Values from experiment

## Pd0.98Mn0.02
Measured results
magnetic order: ferromagnetic

## Fe0.229Ni0.771 (78 wt% Ni)
Measured results
magnetic order: ferromagnetic

## Yb3Pt4 (R-3, zero field)
Measured results
magnetic order: antiferromagnetic

## LaOFeAs (Cmme, orthorhombic Cmma, stripe-type order of iron moments)
Measured results
magnetic order: antiferromagnetic

## Ca14MnSb11 (Ca14AlSb11 type)
Measured results
magnetic order: ferromagnetic

## MnSe2 (P-3m1, monolayer)
Measured results
magnetic order: ferromagnetic

## Nd0.5Ca0.5MnO3
Measured results
magnetic order: antiferromagnetic

## SrFe2As2 (Fe sublattice, spin-density wave)
Measured results
magnetic order: antiferromagnetic

## UAs2 (tetragonal)
Measured results
magnetic order: antiferromagnetic

## MnWO4 (P2/c, huebnerite, collinear AF1 ground state)
Measured results
magnetic order: antiferromagnetic

## SmBa2Cu3O6.5 (rare-earth moment ordering)
Measured results
magnetic order: antiferromagnetic

## TlCr3Se5 (powder)
Measured results
magnetic order: antiferromagnetic

## Fe3S4
Measured results
magnetic order: ferrimagnetic

## RbFeCl3(H2O)2 (canted, zero field, below ordering temperature)
Measured results
magnetic order: antiferromagnetic

## NiCl2 (hexagonal layer)
Measured results
magnetic order: antiferromagnetic

## Rb2AgF4 (2D ferromagnetic coupling)
Measured results
magnetic order: ferromagnetic

## RbMnF4(H2O) (canted, weak ferromagnetism along b)
Measured results
magnetic order: antiferromagnetic

## YFe3 (R-3m, PuNi3 type)
Measured results
magnetic order: ferromagnetic

## Fe2VO4
Measured results
magnetic order: ferrimagnetic

## K2Mn0.939Fe0.061F4
Measured results
magnetic order: antiferromagnetic

## Ni50Mn28Ga22 (polycrystal, nominal composition)
Measured results
magnetic order: ferromagnetic

## LaMnO3 (A-type, ferromagnetic sheets coupled antiferromagnetically, along c)
Measured results
magnetic order: antiferromagnetic

## EuSe (Fm-3m, rock-salt, type II NSNS below 1.8 K at low field)
Measured results
magnetic order: antiferromagnetic

## FeI2 (zero magnetic field)
Measured results
magnetic order: antiferromagnetic

## Fe11S12 (hexagonal pyrrhotite, below about 200 C, ferrimagnetic above)
Measured results
magnetic order: antiferromagnetic

## La0.35Nd0.35Ca0.3MnO3 (Pnma, ceramic)
Measured results
magnetic order: ferromagnetic

## HoGa2 (P6/mmm, AlB2 type)
Measured results
magnetic order: antiferromagnetic

## CeInAg2 (first-type AF)
Measured results
magnetic order: antiferromagnetic

## La0.67Sr0.33MnO3 (bulk)
Measured results
magnetic order: ferromagnetic

## Fe2O3 (α (hematite), canted spins, weak ferromagnetism)
Measured results
magnetic order: antiferromagnetic

## EuTiO2.93H0.07 (cubic perovskite)
Measured results
magnetic order: ferromagnetic

## Ba2FeMoO6 (double perovskite)
Measured results
magnetic order: ferrimagnetic